When NaCl (isothermal, 773 K) is measured, the bulk modulus is 15.89 GPa. Researchers measured GdMnO3 (Pnma, powder, orthorhombic distorted perovskite, Birch-Murnaghan fit, 298 K) and found that its bulk modulus is 190 GPa. Researchers measured Cu (approximate value) and found that its bulk modulus is 131 GPa. When Mg2SiO4 (polycrystal, forsterite, adiabatic, nonporous synthetic aggregate, 298 K) is measured, the bulk modulus is 127.5 GPa. When Os (P63/mmc, hcp, approximate value) is measured, the bulk modulus is 400 GPa. When La (Fm-3m, fcc) is measured, the bulk modulus is 24.8 GPa. When TlBr (from single-crystal elastic constants, 293 K) is measured, the bulk modulus is 22.5 GPa. Researchers measured AlPO4 and found that its bulk modulus is 36 GPa. Researchers measured GaAs and found that its bulk modulus is 75 GPa. When Cu (adiabatic, from single-crystal constants, 298 K) is measured, the bulk modulus is 137.3 GPa. Researchers measured Fe7C3 (powder, ferromagnetic, 300 K) and found that its bulk modulus is 186 GPa. When Fe (polycrystal, soft, 293 K) is measured, the bulk modulus is 170 GPa. Researchers measured Ti3AlC2 (MAX phase) and found that its bulk modulus is 156 GPa. Researchers measured Fe2SiO4 (Pnma, fayalite (olivine), adiabatic, from single-crystal data) and found that its bulk modulus is 137.6 GPa. Researchers measured HgSe (F-43m, zincblende) and found that its bulk modulus is 51.7 GPa. When MgO(Al2O3)2.6 (spinel, adiabatic, 298 K) is measured, the bulk modulus is 202 GPa. Researchers measured PbMoO4 and found that its bulk modulus is 64 GPa. When InSb is measured, the bulk modulus is 43.27 GPa. Researchers measured MgO (Fm-3m, rock salt, adiabatic, from single-crystal elastic constants, 298 K) and found that its bulk modulus is 162.26 GPa. When MgAl2O4 (isothermal, 500 K) is measured, the bulk modulus is 200.8 GPa. Researchers measured IrSb3 (powder, Birch fit below 10 GPa, pressure derivative fixed at 6, 298 K) and found that its bulk modulus is 105 GPa. When AgCl (isothermal) is measured, the bulk modulus is 41.7 GPa. Researchers measured Ru (300 K) and found that its bulk modulus is 320.8 GPa. When W7Re13B (Fddd, orthorhombic Fddd, quenched high-temperature modification, 298 K) is measured, the bulk modulus is 327 GPa. When MgO (Fm-3m, rock salt, isothermal, from single-crystal elastic constants, 293 K) is measured, the bulk modulus is 161.03 GPa. Researchers measured HfN (Fm-3m, rock salt, from single-crystal elastic constants) and found that its bulk modulus is 306 GPa. Researchers measured CsCl (Pm-3m, CsCl type, adiabatic, 300 K) and found that its bulk modulus is 18.2 GPa. Researchers measured KCl (Fm-3m) and found that its bulk modulus is 18.4 GPa. When AgGaS2 (isothermal) is measured, the bulk modulus is 60 GPa. Researchers measured Fe0.94O (wüstite, isothermal) and found that its bulk modulus is 153 GPa. Researchers measured Al2O3 (R-3c, α, sapphire) and found that its bulk modulus is 240 GPa. Researchers measured KCl (298 K) and found that its bulk modulus is 17.7 GPa.